composition, source, saturation magnetisation [T]
"Sm2Fe17N3 (slightly nitrogen-deficient, N3-delta, 298 K)", lab-measured, 1.4
Tb (4 K), lab-measured, 3.4
Ni0.74Fe0.10Co0.16 (298 K), lab-measured, 1.3
Fe3O4 (298 K), lab-measured, 0.6
"Dy (hexagonal, 0 K)", lab-measured, 3.8
"Fe0.55Pt0.45 (P4/mmm, film, L1_0, 298 K)", lab-measured, 1.4
"MnAl (P4/mmm, film, L1_0, on Cr10Ru90 buffer)", lab-measured, 0.63
Fe40Ni40B20 (amorphous), lab-measured, 1.1
"NiMn0.02Fe0.8Al1.2O4 (polycrystal, corrected to X-ray density, 298 K)", lab-measured, 0.034
Ni0.776Fe0.224, lab-measured, 1.1
"Ho3Fe5O12 (Ia-3d, garnet, 293 K)", lab-measured, 0.086
"Ni0.5Zn0.5Fe2O4 (Fd-3m, ceramic, spinel, at 10 kOe, 1.11% porosity)", lab-measured, 0.49
Co2MnAl (bulk), lab-measured, 0.99
"Ni0.57Zn0.43Fe2O4 (ceramic, commercial ferrite, nominal composition, may have minor additions)", lab-measured, 0.49
"Fe (saturation induction, approximate)", lab-measured, 2.1
"Fe2O3 (R-3c, hematite (α, corundum type), weak net moment of canted antiferromagnet)", lab-measured, 0.0031